Measured properties

Q: What static permittivity has been measured for SrBi2Ta2O9?
A: 250.

Task: give the experimental result for Na0.43Ca0.57Al1.57Si2.43O8 (plagioclase, radio frequencies, natural mineral).
Answer: static permittivity 6.61

Task: give the experimental result for Al2O3 (ceramic, 99.5% purity, at 1 MHz, 298 K).
Answer: static permittivity 9.7

Q: What static permittivity has been measured for SrTiO3 (film)?
A: 183.

Task: give the experimental result for Ba3MgTa2O9 (ceramic, perovskite, at 10.5 GHz, 1 mol% Mn added).
Answer: static permittivity 25

Q: What static permittivity has been measured for Al2O3 (R-3c, sapphire, at 1 kHz, along c, 300 K)?
A: 11.5.

Task: give the experimental result for Ba0.8Ca0.2Fe0.5Nb0.5O3 (ceramic, at 6.3 GHz).
Answer: static permittivity 59.5

Q: What static permittivity has been measured for SiO2 (amorphous, at 10 GHz, silica fiber)?
A: 3.78.

Task: give the experimental result for Bi2O3.
Answer: static permittivity 40

Q: What static permittivity has been measured for HIO3 (α, neither constant stress nor constant strain, along c)?
A: 8.1.

Task: give the experimental result for CaLa4Ti5O17 (ceramic, at 3.7 GHz).
Answer: static permittivity 53.7

Task: give the experimental result for KNbO3 (orthorhombic, clamped, along c, 298 K).
Answer: static permittivity 24

Q: What static permittivity has been measured for PbZr0.65Ti0.35O3 (film, at 1 kHz, oriented film, along [100])?
A: 1040.

Q: What static permittivity has been measured for Ba4Sm9.233Li0.3Ti18O54 (ceramic, tungstenbronze-type like, microwave frequency, composition approximate (Li about 0.3))?
A: 83.

Q: What static permittivity has been measured for C (Fd-3m, diamond, radar frequency)?
A: 5.6.

Q: What static permittivity has been measured for CsH3(SeO3)2 (component 11, at 0.1 MHz, 273 K)?
A: 80.